Measured properties

[experimental] Fe3O4 (Fd-3m, magnetite, visible light in air): reflectance = 20 %
[experimental] Ir3Fe (Pm-3m, at 546 nm, chengdeite): reflectance = 69.3 %
[experimental] W (at 1060 nm, listed for 0.9-1.1 um band): reflectance = 62.3 %
[experimental] KFe2S3 (Cmcm, at 580 nm, rasvumite, R2, polished section): reflectance = 24.7 %
[experimental] InSb (at 2066 nm): reflectance = 36 %
[experimental] CuBiS2 (at 650 nm, emplectite, upper value of bireflectant pair, read from dispersion curve): reflectance = 40.8 %
[experimental] NiS (at 580 nm, millerite, R2 of anisotropic pair R1-R2, polarised): reflectance = 54.8 %
[experimental] Au (film, at 1000 nm): reflectance = 98.1 %
[experimental] Ni11As8 (at 625 nm, maucherite, in air, unpolarised, mean over grains): reflectance = 53.7 %
[experimental] Ag (at 460 nm): reflectance = 90.5 %
[experimental] Pt (at 400 nm, polished surface, 293 K): reflectance = 54 %
[experimental] FeNi2S4 (Fd-3m, at 700 nm, violarite): reflectance = 46.6 %
[experimental] Fe2O3 (R-3c, at 589 nm, hematite, in the basal plane): reflectance = 27.8 %
[experimental] As2S3 (orpiment, in air, visible light, rounded): reflectance = 25 %
[experimental] FeS2 (pyrite, white-light average, not a single wavelength): reflectance = 51 %
[experimental] FeAsS (P21/c, arsenopyrite, red light, middle principal value): reflectance = 50.04 %